Reported measurements

By experiment, one obtains for Nd4(GeS4)3 (hexagonal, X-ray density) a density of 4.59 g/cm³.
By experiment, one obtains for NaLiZrSi6O15 (Cmce, zektzerite, calculated from X-ray cell) a density of 2.8 g/cm³.
By experiment, one obtains for CaCl2(H2O)6 (trigonal, 298 K) a density of 1.71 g/cm³.
By experiment, one obtains for Y3Al5O12 (garnet, from specific gravity) a density of 4.55 g/cm³.
Measurements on Pb6(Te2O10)(CO3)Cl2(H2O) (thorneite, monoclinic, calculated from X-ray cell) yield a density of 6.829 g/cm³.
Measurements on NH2OH (solid, 291 K) yield a density of 1.35 g/cm³.
Measurements on CsLu4F13 yield a density of 5.8 g/cm³.
By experiment, one obtains for Pb(Ni0.33Nb0.67)O3 (perovskite-type) a density of 8.574 g/cm³.
By experiment, one obtains for VO2Cl (293 K) a density of 2.29 g/cm³.
Measurements on Li2B4O7 yield a density of 2.44 g/cm³.
By experiment, one obtains for RbAl(SO4)2(H2O)12 (alum) a density of 1.89 g/cm³.
By experiment, one obtains for Cu3AsS4 (enargite, 299 K) a density of 4.46 g/cm³.
Measurements on CuFe2S3 (Pnma, cubanite, Pcmn, X-ray density) yield a density of 4.024 g/cm³.
By experiment, one obtains for Fe80P14B6 (amorphous) a density of 7.13 g/cm³.
By experiment, one obtains for Ti3AlC2 a density of 4.25 g/cm³.
Measurements on K2SO4 (Pnma, arcanite) yield a density of 2.667 g/cm³.